compound	refractive index (experimental)
(UO3)4(H2O)5 (at 589 nm, middle principal value)	1.9
Al (at 633 nm)	1.4
Ag (film, at 650 nm, evaporated on glass, annealed or aged)	0.07
Al2O3 (at 589 nm, corundum, mean over directions)	1.8
TaSi2 (P6222, at 12398 nm, C40, along c)	11
RbHSO4	1.5
KGd(SO4)2(H2O) (P21/c, at 591 nm, greatest principal value, 298 K)	1.6
KAlSi3O8 (at 589 nm, amazonite (triclinic), greatest principal value)	1.5
K2CuCl4(H2O)2 (at 431 nm, along c)	1.6
K5Ca2(Al9Si23O64)(H2O)24 (at 589 nm, merlinoite)	1.5
LiAl(OH)PO4 (at 589 nm, montebrasite, middle principal value)	1.6
Cs2Mg(SO4)2(H2O)6 (at 656.3 nm, monoclinic Tutton's salt, middle principal value)	1.5
MgSO4(H2O)7 (P212121, at 589 nm, epsomite, middle principal value)	1.5
Al2(AsO4)(OH)3(H2O)3 (at 589 nm, bulachite, least principal value)	1.5
NaAl(CO3)(OH)2 (Imma, at 589 nm, dawsonite, least principal value)	1.5
PbFe3(PO4)(SO4)(OH)6 (R-3m, at 589 nm, corkite, in the basal plane)	1.9
NaAl(SO4)2(H2O)11 (at 589 nm, mendozite, artificial, water content uncertain (11-12 H2O), greatest principal value)	1.5
NH4Eu(SO4)2 (at 589 nm, middle principal value)	1.6
Cu (film, at 617 nm)	0.3
SrWO4 (I41/a, at 808 nm, scheelite, in the basal plane)	1.9
SnO2 (typical value, in the basal plane)	2
LiTaO3 (at 2000 nm, rhombohedral, along c)	2.1
H2O (P63/mmc, at 623 nm, ice Ih, relative to vacuum, in the basal plane, 270.15 K)	1.3
Ge (at 632.8 nm)	5.4
BaCe(CO3)2F (at 589 nm, huanghoite, natural mineral, Ce about half of the rare earths, along c)	1.6
LiAlPO4F (at 589 nm, amblygonite, least principal value)	1.6
SiO2 (amorphous, glassy)	1.4
NaF (at 10600 nm)	1.2
ZnS (film, at 550 nm, coating material, approximate wavelength (visible))	2.4
BeAl2O4 (at 700 nm, alexandrite, Cr-doped, along a)	1.7
Na2SiO3(H2O)6 (at 589 nm, least principal value)	1.5
ZnCO3 (at 589 nm, smithsonite, along c)	1.6